compound & method & density [g/cm³] \\
\hline
Zr (hexagonal, 298 K) & experiment & 6.505 \\
TaB (orthorhombic) & experiment & 14.29 \\
CuSO4(H2O)5 (specific gravity 60/60 F, 289 K) & experiment & 2.286 \\
Cu0.829Zn0.171 (300 K) & experiment & 8.764 \\
V2O2(OH)3 (C2/m, häggite, from X-ray cell) & experiment & 3.53 \\
W0.752Re0.248 & experiment & 19.65 \\
P (red phosphorus) & experiment & 2.35 \\
MgCl2 (298 K) & experiment & 2.325 \\
MnO2 (298 K) & experiment & 5.29 \\
FeO(OH) (goethite, from specific gravity) & experiment & 4.37 \\
AgPbSb3S6 (Pmma, andorite, calculated from X-ray cell) & experiment & 5.44 \\
B6P (R-3m, boron carbide type, 300 K) & experiment & 2.599 \\